[experimental] GeSe2 (amorphous, film, PECVD, as-deposited, contains hydrogen, Tauc plot): optical gap = 2.3 eV
[experimental] TiO2 (film, deposited at 400 °C, optical transmission and reflection): optical gap = 3.5 eV
[experimental] CdS (film, hexagonal, annealed 1 h in air at 300 C, transmittance derivative maximum): optical gap = 2.5 eV
[experimental] ZnTiO3 (powder, cubic, direct Tauc plot, phase assigned within multiphase powder, diffuse reflectance Tauc plot): optical gap = 3.4 eV
[experimental] ZnO (film, direct, F-doped, sample ZnO:F(0.5), Burstein-Moss shifted, transmittance): optical gap = 3.3 eV
[experimental] Zn0.95Co0.05O (film, direct, nominal 5% Co doping, UV-Vis Tauc plot): optical gap = 3.1 eV
[experimental] Hg0.835Cd0.165Te (n-type, effective donors 4e16 cm-3, Burstein-Moss shifted above fundamental gap, infrared transmission, 300 K): optical gap = 0.1 eV
[experimental] Ce2S3 (film, direct, SILAR film, before gamma irradiation, UV-Vis transmission): optical gap = 1.9 eV
[experimental] Bi2Te3 (R-3m, rhombohedral, optical absorption, 78 K): optical gap = 0.2 eV
[experimental] LaFe0.5Mo0.5O3 (ceramic, direct allowed transition, diffuse reflectance Tauc plot, 298 K): optical gap = 2.0 eV
[experimental] Bi4O5I2 (film, monoclinic, approximate, film of nanosheets about 25 nm thick, UV-vis Tauc plot, 298 K): optical gap = 2.0 eV
[experimental] ZnGeN2 (powder, approximate, from absorption edge, diffuse reflectance): optical gap = 3.3 eV
[experimental] Si0.8C0.2 (amorphous, film, hydrogenated): optical gap = 2.2 eV
[experimental] As2Se3 (amorphous, from (αħω)^1/2 extrapolation, 298 K): optical gap = 1.8 eV
[experimental] Si0.9H0.1 (amorphous, film, a-Si:H, 10% hydrogen, approximate): optical gap = 1.8 eV
[experimental] Bi1.5Sb0.5Te1.3Se1.7 (direct, from linear fit of squared imaginary permittivity, ellipsometry/infrared optical spectroscopy, 300 K): optical gap = 0.3 eV
[experimental] Se (amorphous, film, evaporated, as-deposited, Tauc plot): optical gap = 1.9 eV
[experimental] SnO2 (film, tetragonal, direct allowed, undoped, nanocrystalline, 6.6 nm crystallites, optical absorption, 298 K): optical gap = 4.0 eV
[experimental] In2O3 (film, direct Tauc fit, about 3.2 nm thick film, UV-vis absorption): optical gap = 3.1 eV
[experimental] ZnO (film, hexagonal, layer in ZnS/ZnO bilayer, optical transmission): optical gap = 3.4 eV
[experimental] CdS (film, direct, polycrystalline slurry-coated film, Tauc plot from reflectance): optical gap = 2.5 eV
[experimental] LiNbO3 (indirect, strongly reduced (oxygen-deficient) crystal, optical absorption): optical gap = 3.5 eV
[experimental] SiC (cubic, indirect, exciton band gap (exciton binding energy not added), low temperature, optical absorption edge): optical gap = 2.4 eV
[experimental] InBi0.025As0.105Sb0.870 (film, on GaAs, low-energy absorption tail, optical absorption fit, 298 K): optical gap = 0.1 eV